Reported measurements

ZrO2 (cubic) | measured | static permittivity 27.2
(K0.47Na0.47Li0.06)0.985Bi0.005NbO3 (at 1 kHz) | measured | static permittivity 1020
MgO (Fm-3m, periclase, microwave or radio frequency) | measured | static permittivity 9.8
K0.5Na0.5NbO3 (film, at 10 kHz, zero dc field, polycrystalline sol-gel film on SrTiO3/Pt, compressive stress, 298 K) | measured | static permittivity 184